As measured, Ir4Ge5 (P-4c2, 298 K) is found to have a unit cell of c = 18.35 Å. Fe2Re3 (beta-Mn type) was studied experimentally, and its unit cell equals a = 6.43 Å. Mg2NiH4 (monoclinic) was studied experimentally, and its unit cell equals a = 6.497 Å, b = 6.414 Å, c = 6.601 Å. As measured, K2CO3 (P63/mmc, α, 773 K) is found to have a unit cell of c = 7.3 Å.